## Al2O3 (ceramic, commercial grade, 294 to 533 K)
Measured results
linear thermal expansion coefficient: 6.7 10⁻⁶/K

## SiC (ceramic, β, sintered with B and C additives)
Measured results
linear thermal expansion coefficient: 4.4 10⁻⁶/K

## Re (1400 K)
Measured results
linear thermal expansion coefficient: 7.8 10⁻⁶/K

## TiSi2 (ε, 293 to 1343 K)
Measured results
linear thermal expansion coefficient: 10 10⁻⁶/K

## KH2AsO4 (mean from transition temperature to 25 C, along c, 95 to 298 K)
Measured results
linear thermal expansion coefficient: 44 10⁻⁶/K

## Si (80 K)
Measured results
linear thermal expansion coefficient: -0.47 10⁻⁶/K

## CdS (P63mc, wurtzite, along c)
Measured results
linear thermal expansion coefficient: 3.4 10⁻⁶/K

## WC (simple hexagonal, along a, 273 to 1073 K)
Measured results
linear thermal expansion coefficient: 5 10⁻⁶/K

## TiC (cubic face-centered, 293 to 2073 K)
Measured results
linear thermal expansion coefficient: 8.5 10⁻⁶/K

## Cs (Im-3m, bcc, 273 to 299 K)
Measured results
linear thermal expansion coefficient: 97 10⁻⁶/K

## WO3 (orthorhombic, along c, 753 to 953 K)
Measured results
linear thermal expansion coefficient: 18 10⁻⁶/K

## Ag3AsS3 (R3c, proustite, in the basal plane, 300 K)
Measured results
linear thermal expansion coefficient: 16 10⁻⁶/K

## (ZrO2)0.88(Y2O3)0.12 (polycrystal, cubic, 298 to 1773 K)
Measured results
linear thermal expansion coefficient: 11 10⁻⁶/K

## Sn (313 K)
Measured results
linear thermal expansion coefficient: 22 10⁻⁶/K

## Pt (Fm-3m, fcc)
Measured results
linear thermal expansion coefficient: 9.5 10⁻⁶/K

## Tl (P63/mmc, hcp, 293 K)
Measured results
linear thermal expansion coefficient: 29 10⁻⁶/K